Reported measurements

Q: What hyperfine field has been measured for Fe3O4 (magnetite, Fe site with isomer shift 0.69 mm/s, for Fe, 77 K)?
A: 52 T.

Task: give the experimental result for Lu6Fe23 (cubic, f2 site, before hydrogen absorption, for Fe).
Answer: hyperfine field 24.2 T

Task: give the experimental result for Fe1.95Ge (P63/mmc, β, B8_2, 2a site, for Fe, 300 K).
Answer: hyperfine field 12.1 T

Task: give the experimental result for Fe3O3.995 (powder, magnetite, octahedral Fe2.5+ site, slightly oxygen-deficient, for Fe, 673 K).
Answer: hyperfine field 30.9 T

Q: What hyperfine field has been measured for Fe (α, α-Fe subspectrum in partly nitrided iron on expanded graphite, nitrided at 300 °C, for Fe)?
A: 33.15 T.

Q: What hyperfine field has been measured for SrFeO3 (cubic perovskite, Fe4+, for Fe, 4.2 K)?
A: 33.1 T.

Task: give the experimental result for Gd2Fe14B (4e site, for Fe, 85 K).
Answer: hyperfine field 31.2 T

Task: give the experimental result for FeGe (P213, cubic B20, for Fe, 80 K).
Answer: hyperfine field 11.1 T

Task: give the experimental result for Fe2O3 (maghemite (γ), for Fe, 77 K).
Answer: hyperfine field 52.6 T

Task: give the experimental result for FeOOH (goethite, natural goethite in yellow chert, for Fe, 298 K).
Answer: hyperfine field 36.8 T

Task: give the experimental result for Fe (dilute impurity in iron host, for Ta).
Answer: hyperfine field 64 T

Task: give the experimental result for Fe3C (powder, ball-milled nanocrystalline multiphase powder, for Fe).
Answer: hyperfine field 20.5 T

Q: What hyperfine field has been measured for Co2MnSn (polycrystal, main peak of field distribution, approximate, arc-melted bulk with some Sn site disorder, for Sn)?
A: 10 T.

Task: give the experimental result for Fe (powder, bcc, unalloyed iron in Fe-W-C powder mixture milled 1 h, for Fe).
Answer: hyperfine field 32.92 T

Task: give the experimental result for Gd3Fe5O12 (Ia-3d, garnet, octahedral a2 site, for Fe, 286 K).
Answer: hyperfine field 50 T

Q: What hyperfine field has been measured for Y2Co14B (16k1 site, for Co, 4.2 K)?
A: 15.04 T.

Q: What hyperfine field has been measured for Cu0.5Co0.5Fe2O4 (Fd-3m, powder, spinel, B site, for Fe, 298 K)?
A: 48.98 T.

Task: give the experimental result for Y2Fe14B (mean over Fe sites, for Fe, 4.2 K).
Answer: hyperfine field 33.9 T

Task: give the experimental result for FeOOH (δ (ferroxyhite), first of two sublattices, for Fe, 4.2 K).
Answer: hyperfine field 53 T

Task: give the experimental result for NiFe2O4 (inverse spinel, tetrahedral A site, for Fe, 0 K).
Answer: hyperfine field 51.5 T

Q: What hyperfine field has been measured for SrFeO3 (perovskite, for Fe, 4.2 K)?
A: 33.1 T.

Q: What hyperfine field has been measured for Fe5Ge3 (P63/mmc, β, B8_2, 2a site, for Fe, 84 K)?
A: 13.7 T.

Q: What hyperfine field has been measured for SrFe12O19 (4f1 site, for Fe, 298 K)?
A: 49.6 T.

Q: What hyperfine field has been measured for Fe3O4 (Fd-3m, spinel, tetrahedral A site, for Fe, 298 K)?
A: 49 T.

Task: give the experimental result for Fe0.68Al0.17Si0.15 (powder, bcc disordered, mean of distribution, mechanically alloyed 36 h, nanocrystalline, for Fe).
Answer: hyperfine field 19.1 T

Task: give the experimental result for GdN (for Gd).
Answer: hyperfine field 35 T

Q: What hyperfine field has been measured for Ca0.5La0.5FeO2.618 (powder, perovskite, Fe2+, S=1, tetrahedral or pyramidal, for Fe)?
A: 24.1 T.

Task: give the experimental result for FeNi (P4/mmm, L1_0, ordered phase in Santa Catharina meteorite of 35% Ni, for Fe).
Answer: hyperfine field 28.8 T

Task: give the experimental result for Fe4N (γ', face-centred Fe site, for Fe).
Answer: hyperfine field 21.9 T

Task: give the experimental result for DyAl2 (for Dy, 1.4 K).
Answer: hyperfine field 583 T

Q: What hyperfine field has been measured for Co (119Sn probe in Co host, for Sn, 100 K)?
A: 2.05 T.

Q: What hyperfine field has been measured for Y3Co11B4 (1a site, for Y, 4.2 K)?
A: 4.8 T.